Laboratory data

Experiments find that Al0.47Ni0.18Fe0.35 (bcc, main ternary interdiffusion coefficient, Fe solvent-fixed frame, for Al, 1277 K) has a diffusion coefficient of 4.4e-11 cm²/s.
Experiments find that W (for C, 1773 K) has a diffusion coefficient of 9e-08 cm²/s.
Experiment gives V17.5Zr19.5Ti63 (ternary interdiffusion, main coefficient, Ti as solvent, solvent-fixed frame, for Zr, 1073 K) a diffusion coefficient of 1.8e-10 cm²/s.
Experiments find that Si (amorphous, approximate value, free diffusion without trapping, for Cu, 673 K) has a diffusion coefficient of 2e-13 cm²/s.
Experiments find that Ge (for Cu, 1123 K) has a diffusion coefficient of 4e-05 cm²/s.
Experiment gives Fe (for Cu, 1193 K) a diffusion coefficient of 2.2e-13 cm²/s.
Experiments find that Si (for Ca, 1373 K) has a diffusion coefficient of 6e-14 cm²/s.
Experiments find that Ge (for Te, 1073 K) has a diffusion coefficient of 2.1e-11 cm²/s.
Experiment gives KBr (for Br2, 873 K) a diffusion coefficient of 0.00026 cm²/s.
Experiment gives Fe (γ, for Mo, 1373 K) a diffusion coefficient of 4e-11 cm²/s.
Experiments find that Mg0.8Mn1.2SiO4 (olivine, Mn-Mg interdiffusion, for Mn, along c, 1473 K) has a diffusion coefficient of 5.4e-11 cm²/s.
Experiment gives ZnS (for Cd, 1373 K) a diffusion coefficient of 1e-10 cm²/s.